## Fe (heat of sublimation)
Measured results
cohesive energy: 4.13 eV per atom

## Ag (tabulated as surface binding energy, taken equal to cohesive energy)
Measured results
cohesive energy: 2.95 eV per atom

## Ti4O7 (triclinic, 0 K)
Measured results
cohesive energy: 6.5843 eV per atom

## Ar (solid, heat of sublimation at 0 K, 0 K)
Measured results
cohesive energy: 0.07979 eV per atom

## K (sublimation energy at room temperature, 298 K)
Measured results
cohesive energy: 0.86 eV per atom

## LaCl3
Measured results
cohesive energy: 4.84 eV per atom

## N2 (solid, at the melting point, 63.14 K)
Measured results
cohesive energy: 4.94 eV per atom

## SnBr4
Measured results
cohesive energy: 2.28 eV per atom

## B
Measured results
cohesive energy: 5.814 eV per atom

## Rh (0 K)
Measured results
cohesive energy: 5.75 eV per atom

## CaCO3
Measured results
cohesive energy: 5.916 eV per atom

## Si (evaporation enthalpy of the crystal)
Measured results
cohesive energy: 4.72 eV per atom

## Cs (sublimation energy)
Measured results
cohesive energy: 0.78836 eV per atom

## Re (heat of sublimation at 298 K, 298 K)
Measured results
cohesive energy: 8.07 eV per atom

## Cs (Im-3m, bcc)
Measured results
cohesive energy: 0.8 eV per atom

## Pd (tabulated as surface binding energy, taken equal to cohesive energy)
Measured results
cohesive energy: 3.89 eV per atom

## I (enthalpy of atomisation at 298 K, 298 K)
Measured results
cohesive energy: 1.108 eV per atom

## HfB2 (hexagonal, atomization energy from thermochemical data at 298 K, 298 K)
Measured results
cohesive energy: 7.24 eV per atom

## C (Fd-3m, diamond)
Measured results
cohesive energy: 7.371 eV per atom

## Ca (heat of sublimation at 298 K, 298 K)
Measured results
cohesive energy: 1.83 eV per atom

## Np (orthorhombic)
Measured results
cohesive energy: 4.73 eV per atom

## Ni (heat of sublimation)
Measured results
cohesive energy: 4.45 eV per atom

## Fe (at 0 K)
Measured results
cohesive energy: 4.29 eV per atom

## Sc
Measured results
cohesive energy: 3.9 eV per atom